Experiments find that KHo(SO4)2(H2O) (P21/c, at 591 nm, least principal value, 298 K) has a refractive index of 1.552.
Experiment gives Mn13SbSi2O24 (P6/mmm, at 589 nm, långbanite, along c) a refractive index of 2.31.
Experiments find that AlPO4 (at 632.8 nm, α, in the basal plane) has a refractive index of 1.521.
Experiments find that KAlSi3O8 (adularia, red light, least principal value) has a refractive index of 1.517.
Experiments find that PbTe (infrared) has a refractive index of 5.7.
Experiments find that CsBr (at 589 nm, cation coordination 8, mean if anisotropic) has a refractive index of 1.698.
Experiments find that LiI(H2O)3 (P63/mmc, at 550 nm, hexagonal (H4_18), along c) has a refractive index of 1.625.
Experiment gives NH3OHAl(SO4)2(H2O)12 (at 486.1 nm, alum) a refractive index of 1.4698.
Experiment gives CaP2O6 (at 589 nm, uniaxial form, along c) a refractive index of 1.588.
Experiments find that KAlSi3O8 (at 589 nm, orthoclase, middle principal value, 298 K) has a refractive index of 1.524.
Experiment gives Ba(OH)2(H2O)8 (monoclinic, anisotropic crystal) a refractive index of 1.5017.
Experiments find that Na3Sr(PO4)(CO3) (P21, at 589 nm, crawfordite, natural sample, about 0.81 Sr per formula, greatest principal value) has a refractive index of 1.565.